Reported measurements

La2O3 (Ia-3, powder, cubic, minority phase in V-Fe-Ti-Cr-La alloy, 2 at% La, 298 K) | experimental | unit cell a = 11.286 Å
Sn3(OH)2OSO4 (orthorhombic) | experimental | unit cell c = 12.078 Å
Pr0.6Nd0.4Al2 | experimental | unit cell a = 8.01 Å
Be2B | experimental | unit cell a = 4.67 Å
SiO2 (high tridymite, 473 K) | experimental | unit cell a = 5.06 Å, c = 8.25 Å
SmMgAl11O19 (P63/mmc, powder, magnetoplumbite) | experimental | unit cell a = 5.582 Å, c = 21.851 Å
Bi2NiMnO6 (ceramic, monoclinic double perovskite, 298 K) | experimental | unit cell a = 9.465 Å, b = 5.423 Å, c = 9.543 Å
Mg1.9V3O8 | experimental | unit cell a = 10.293 Å, b = 8.53 Å, c = 7.744 Å
In0.5Al0.5P (F-43m, zincblende) | experimental | unit cell a = 5.653 Å
Pb2Cu(AsO4)(CrO4)(OH) (fornacite) | experimental | unit cell b = 5.91 Å, c = 17.46 Å
Al2W3O12 (ceramic, orthorhombic, 298 K) | experimental | unit cell a = 9.095 Å, b = 12.532 Å, c = 9.008 Å
ZnMn2O4 (spinel, face-centred spinel cell) | experimental | unit cell a = 8.087 Å
Ti2.67S4 (P63mc, 4H) | experimental | unit cell a = 3.42 Å
Te (hexagonal, helical chains, 295 K) | experimental | unit cell a = 4.45 Å, c = 5.95 Å
(Mg0.74Fe0.26)2SiO4 (Fd-3m, spinel, natural grains in meteorite) | experimental | unit cell a = 8.113 Å
AgAuTe4 (sylvanite, P2/n setting) | experimental | unit cell c = 8.83 Å
SbSBr (orthorhombic, ferroelectric) | experimental | unit cell a = 8.168 Å, b = 9.7 Å, c = 3.942 Å
RbCeSiS4 (orthorhombic) | experimental | unit cell a = 17.168 Å, b = 6.649 Å, c = 6.471 Å
Ca2Mn3O8 (powder) | experimental | unit cell b = 5.848 Å, c = 4.942 Å
ThC2 (γ, cubic, 1773 K) | experimental | unit cell a = 5.808 Å
Mg2TiO4 (Fd-3m, powder, qandilite, average of database entries, 298 K) | experimental | unit cell a = 8.444 Å
FeTiH | experimental | unit cell c = 4.538 Å
CeFeSi (tetragonal) | experimental | unit cell a = 4.062 Å, c = 6.752 Å
ZnAu3 (R2, oC32) | experimental | unit cell a = 5.585 Å, b = 5.594 Å, c = 16.65 Å